Reported measurements

Researchers measured Ga (from about half the Debye temperature up to it, calorimetric) and found that its Debye temperature is 240 K.